In the laboratory, ZnTe (film, at 650 nm, evaporated layer) shows a refractive index of 3.1.
In the laboratory, KH2AsO4 (tetragonal, along c) shows a refractive index of 1.5.
In the laboratory, Na4Al3Si9O24Cl (at 589 nm, marialite, greatest principal value) shows a refractive index of 1.5.
In the laboratory, KH2PO4 (at 200 nm, absolute, relative to vacuum, in the basal plane, 297.95 K) shows a refractive index of 1.6.
According to lab measurements, Mn9(SiO4)4(OH)2 (at 589 nm, jerrygibbsite, natural, about 13% of Mn replaced by Zn, Mg, Ca, Fe, middle principal value) has a refractive index of 1.8.
According to lab measurements, Ca(VO)2(PO4)2(H2O)5 (at 589 nm, sincosite, least principal value) has a refractive index of 1.7.
According to lab measurements, GaAs (at 206.6 nm, 298 K) has a refractive index of 1.3.
According to lab measurements, Y3Al5O12 (garnet, Ce-doped scintillator, emission peak 550 nm) has a refractive index of 1.8.
According to lab measurements, KH2PO4 (at 400 nm, absolute index, in the basal plane, 298 K) has a refractive index of 1.5.
According to lab measurements, (NH4)2MgH2(PO4)2(H2O)4 (Pbca, at 589 nm, schertelite, least principal value) has a refractive index of 1.5.
In the laboratory, BaTiO3 (at 1000 nm, along c) shows a refractive index of 2.3.
According to lab measurements, CdS (at 10600 nm, hexagonal 6mm, in the basal plane) has a refractive index of 2.2.
According to lab measurements, Al (film, at 6000 nm, 298 K) has a refractive index of 11.
In the laboratory, NaYSiO4 (at 589 nm, middle principal value) shows a refractive index of 1.8.
According to lab measurements, KH2PO4 (at 633 nm, KDP, in the basal plane) has a refractive index of 1.5.
In the laboratory, TiO2 (P42/mnm, rutile) shows a refractive index of 2.7.
In the laboratory, Mg(UO2)2(PO4)2(H2O)8 (P4/mmm, at 589 nm, meta-saleeite, in the basal plane) shows a refractive index of 1.6.
According to lab measurements, Pb3O4 (at 589 nm, minium, single value listed for anisotropic crystal) has a refractive index of 2.4.
In the laboratory, Mg2Al4Si3O10(OH)8 (at 589 nm, sudoite, optically negative sample, least principal value) shows a refractive index of 1.6.
In the laboratory, SnO2 (at 589 nm, tetragonal, along c) shows a refractive index of 2.1.
According to lab measurements, ZnS (F-43m, zincblende) has a refractive index of 2.4.
According to lab measurements, MgH2 (at 589 nm, greatest principal value) has a refractive index of 2.
According to lab measurements, Ba3(PO4)2 (at 589 nm, least principal value) has a refractive index of 1.5.
In the laboratory, Al2O3 (film, within transparency range) shows a refractive index of 1.6.
According to lab measurements, ZnS (film, approximate value, antireflection coating) has a refractive index of 2.3.
In the laboratory, CaWO4 (at 589 nm, scheelite, in the basal plane) shows a refractive index of 1.9.
In the laboratory, CdSe (at 10000 nm, hexagonal, 6mm, in the basal plane) shows a refractive index of 2.4.
In the laboratory, NaAlSi3O8 (albite) shows a refractive index of 1.5.
According to lab measurements, GaSb (F-43m, zinc blende) has a refractive index of 3.7.
In the laboratory, NaCa3(UO2)(CO3)3(SO4)F(H2O)10 (at 589 nm, schroeckingerite, middle principal value) shows a refractive index of 1.5.
According to lab measurements, C (Fd-3m, at 535 nm, diamond) has a refractive index of 2.4.
According to lab measurements, PbCl2 (at 546.1 nm, least principal value) has a refractive index of 2.2.